Reported measurements

By experiment, one obtains for Na2KSb (cubic, p-type photocathode) a band gap of 1.0 eV.
Measurements on GaAs0.6P0.4 (direct, approximate) yield a band gap of 1.9 eV.